Laboratory data

Researchers measured LuScO3 (Ia-3, cubic sesquioxide) and found that its melting point is 2370 °C.
When Au2Bi is measured, the melting point is 373 °C.
Researchers measured LiF (rock-salt) and found that its melting point is 848 °C.
Researchers measured K2ScCl5 (incongruent) and found that its melting point is 473 °C.
Researchers measured KNO2 and found that its melting point is 440 °C.
When V3Si (melts with decomposition) is measured, the melting point is 1910 °C.
When (Y2O3)0.995(ThO2)0.005 (ceramic, congruent) is measured, the melting point is 2470 °C.
Researchers measured SeO3 and found that its melting point is 119 °C.
When Er2SnTe4 (incongruent) is measured, the melting point is 820 °C.
Researchers measured V2O5 (orthorhombic) and found that its melting point is 681 °C.
When Mg2Hg (congruent, approximate) is measured, the melting point is 573 °C.
When CrCl3 (trigonal, approximate) is measured, the melting point is 1150 °C.